Task: give the experimental result for CdSe (free exciton).
Answer: exciton binding energy 15 meV

Task: give the experimental result for Si (indirect exciton, average value, 4.2 K).
Answer: exciton binding energy 15 meV

Q: What exciton binding energy has been measured for GaAs?
A: 4.6 meV.

Q: What exciton binding energy has been measured for GaP (gap minus exciton gap)?
A: 22 meV.

Task: give the experimental result for ZnP2.
Answer: exciton binding energy 46 meV

Q: What exciton binding energy has been measured for InAs (low temperature)?
A: 1.2 meV.

Q: What exciton binding energy has been measured for InSb (F-43m, zincblende, exciton Rydberg)?
A: 0.5 meV.

Q: What exciton binding energy has been measured for CdSe?
A: 15 meV.

Q: What exciton binding energy has been measured for ZnSe (F-43m, zincblende)?
A: 20 meV.

Task: give the experimental result for ZnO (P63mc, wurtzite, approximate, undoped).
Answer: exciton binding energy 60 meV

Q: What exciton binding energy has been measured for CdS (hexagonal, free exciton, A valence band)?
A: 28 meV.

Task: give the experimental result for CuGaSe2 (free exciton).
Answer: exciton binding energy 13 meV

Task: give the experimental result for InAs (approximate).
Answer: exciton binding energy 1 meV

Q: What exciton binding energy has been measured for CdS (P63mc, wurtzite)?
A: 29 meV.